Reported measurements

According to lab measurements, CaF2 (polycrystal, hot-pressed Irtran, 773 K) has a Young's modulus of 96.5 GPa.
According to lab measurements, Y (hexagonal) has a Young's modulus of 63.5 GPa.
In the laboratory, Cu (293 K) shows a Young's modulus of 117.68 GPa.
According to lab measurements, Fe (Im-3m, bcc, maximum over crystal directions, along [111]) has a Young's modulus of 280 GPa.
In the laboratory, Si3N4 (ceramic, typical value) shows a Young's modulus of 276 GPa.
In the laboratory, U (polycrystal, alpha, gamma extruded, 298 K) shows a Young's modulus of 205 GPa.
In the laboratory, Ni (polycrystal, annealed, magnetically polarised at 160 A/m) shows a Young's modulus of 200 GPa.
In the laboratory, Al2O3 (R-3c, corundum, in the basal plane) shows a Young's modulus of 386 GPa.
In the laboratory, Pb (maximum over directions, along [111]) shows a Young's modulus of 38.25 GPa.
In the laboratory, Cu (polycrystal, pipe material, 294 K) shows a Young's modulus of 110 GPa.
According to lab measurements, LiH (polycrystal, 7Li isotope, 298 K) has a Young's modulus of 76 GPa.
According to lab measurements, Si (film, undoped LPCVD polysilicon, deposited at 580 °C, 2.1 μm thick) has a Young's modulus of 175 GPa.